Measured properties

In the laboratory, KCl (van der Waals (physical) adsorption, for Ar) shows a heat of adsorption of 1.8 kcal/mol. In the laboratory, MnCl2 (zero surface coverage, for n-octane, 343 to 368 K) shows a heat of adsorption of 11.2 kcal/mol.